formula, source, formation enthalpy [kJ/mol]
Be2C (298 K), experimental, -117
"SiO2 (α tridymite, 298 K)", experimental, -907